formula	linear thermal expansion coefficient (experimental) [10⁻⁶/K]
Na2Zr2SiP2O12 (ceramic, NaSICON, bulk ceramic, microcracking likely, 308 to 773 K)	4.18